La3In
Bandgap: 0 eV

TlInSe2
Bandgap: 1.21 eV